composition	optical gap (measured) [eV]
BaBi2O6 (PbSb2O6 type, diffuse reflectance)	1.9
NiAl2O4 (Fd-3m, ceramic, spinel, UV-Vis absorption, 298 K)	3.3
Si (amorphous, film, hydrogenated (a-Si:H), plasma-deposited at 260 C, low impurity, Tauc extrapolation)	1.6
CdS (film, hexagonal, direct, annealed 1 h in air at 200 C, transmittance)	2.6
Cu2ZnSnSe4 (I-4, powder, kesterite, least off-stoichiometric end of Cu-poor/Zn-rich series, diffuse reflectance)	0.9
ZnTe (film, approximate photocurrent edge in ZnTe/ZnTeO solar cell, external quantum efficiency)	2.3
Ga2O3 (amorphous, film, approximate, ALD film written GaOx, 3-50 nm thick)	4.8
GaN (P63mc, film, wurtzite, approximate absorption edge, c-plane film on sapphire, ordinary ray, ellipsometry and transmission)	3.4
CdTe (film, cubic, electrodeposited at 80 C, annealed at 150 C, UV-Vis Tauc plot)	1.4
GaS (cubic)	4.0
Ga2O3 (film, direct, printed 2D film about 4.1 nm thick, optical absorption)	4.8
Nb2O5 (calcined at 773 K)	3.4
Ga2O3 (β, absorption edge for E parallel to b, undoped (001) crystal, along b, 298 K)	4.7
Fe2TiO5 (powder, heat-treated at 1200 °C for 2 h, UV-Vis absorption cut-off)	1.7
PbSe(CdSe)0.04 (n-type, Sb-doped, nominal PbSe-4%CdSe, FTIR absorption, 298 K)	0.3
BaTiO3 (indirect-gap extrapolation of square root of absorption, includes phonon energy, optical transmission, along c, 298 K)	3.1
MoO3 (film, CVD at 150 C, annealed at 400 C, mixed monoclinic and orthorhombic, Tauc plot)	3.2
Sb2S3 (approximate value)	1.7
AlSb (polycrystal, approximate; linear fit extrapolated to 0 K, optical absorption, 0 K)	1.7
GaN (film, as-grown 2 um epilayer on sapphire, sample A6U, optical transmission)	3.4
Ge40Se60 (amorphous, film, PECVD, as-deposited, contains hydrogen, Tauc plot)	1.9
CdS (film, chemical bath deposited, as-grown, 903 nm thick, optical transmission)	2.5
YBa2Cu3O6 (approximate)	2.0
LiNbO3 (light polarised E parallel to c, optical absorption edge, along c)	3.8
RuS2 (298 K)	1.8
Si0.84Ge0.16 (amorphous, film, hydrogenated (about 10 at.% H), E04 gap (absorption 10^4 cm-1), photothermal deflection spectroscopy)	1.8
(LaCo)0.03(NaNb)0.97O3 (powder, direct transition fit, UV-visible absorption)	2.7
Cd0.78Zn0.22O (film, approximate value, MBE-grown film, optical transmission)	2.1
SnS (Pnma, film, orthorhombic)	1.4